In the laboratory, Hf (commercially pure, 0.2-3% Zr) shows a melting point of 2504 K.